| composition | Debye temperature [K], measured |
|---|---|
| Cu (from low-temperature T^3 heat capacity, calorimetric) | 343 |
| Th (limit T to 0 K, calorimetric) | 160 |
| Mg2Pb (300 K) | 244 |
| Cu (best fit of Debye curve to heat capacity over the range, calorimetric, 14 to 773 K) | 315 |
| Li (calorimetric) | 430 |
| C (graphite, in-plane vibrations of the layers, in the basal plane) | 2280 |
| Yb (calorimetric) | 120 |
| Ba8Ni3.8Si42.2 (clathrate type-I, calorimetric) | 431 |